ZrO2 (monoclinic, along a, 1237 K) by measurement -> linear thermal expansion coefficient 7.8 10⁻⁶/K
V (200 K) by measurement -> linear thermal expansion coefficient 8.16 10⁻⁶/K